Experimental results

| compound | formation enthalpy [kcal/mol], measured |
|---|---|
| ZrSi (298 K) | -35 |